Task: give the experimental result for GaAs (for As antisite-As vacancy complex).
Answer: defect level below the conduction band 0.35 eV

Q: What defect level below the conduction band has been measured for Si (for V-Au complex)?
A: 0.2 eV.

Q: What defect level below the conduction band has been measured for Si (interstitial Mg, double donor, second donor level, for Mg)?
A: 0.25 eV.

Task: give the experimental result for GaAs (F-43m, zincblende, donor, for Sn).
Answer: defect level below the conduction band 0.00582 eV

Q: What defect level below the conduction band has been measured for C (diamond, deep donor, substitutional, thermal ionisation, for N)?
A: 1.7 eV.

Q: What defect level below the conduction band has been measured for Si (for vacancy-interstitial O pair)?
A: 0.17 eV.

Q: What defect level below the conduction band has been measured for Si0.95Ge0.05 (film, -/-- transition, relaxed epilayer, n-type Sb-doped, apparent activation energy, for divacancy)?
A: 0.264 eV.

Task: give the experimental result for Si (acceptor, Si-A center, for oxygen-vacancy pair).
Answer: defect level below the conduction band 0.17 eV

Q: What defect level below the conduction band has been measured for Si (acceptor, 0/- transition, for interstitial B)?
A: 0.45 eV.

Q: What defect level below the conduction band has been measured for Si (donor, 0/+ transition, isolated H at bond-centre site, thermal ionisation energy, for H)?
A: 0.164 eV.

Q: What defect level below the conduction band has been measured for GaAs (electron trap, one of two charge states of the same Ti center, for Ti)?
A: 0.23 eV.

Task: give the experimental result for SnO2 (P42/mnm, rutile, donor, shallow level, for O vacancy).
Answer: defect level below the conduction band 0.03 eV